When Sn (bct, for Sn, in the basal plane) is measured, the diffusion prefactor D0 is 1.4 cm²/s.